Measured properties

MgSO4(H2O)7 (at 589 nm, epsomite) by measurement -> birefringence 0.028
TiO2 (Pbca, at 589 nm, brookite) by measurement -> birefringence 0.122
Be2SiO4 (at 589 nm, phenakite) by measurement -> birefringence 0.015
CaSO4 (at 589 nm, anhydrite, greatest minus least index) by measurement -> birefringence 0.044
Be3Al2(SiO3)6 (beryl, natural emerald, Cr impurity, Chivor) by measurement -> birefringence 0.006
Li2SO4(H2O) (P21, at 532 nm) by measurement -> birefringence 0.025
PbSiO3 (at 589 nm, alamosite) by measurement -> birefringence 0.021
Al2O3 (R-3c, at 599585 nm, α (sapphire), at 0.5 THz) by measurement -> birefringence 0.37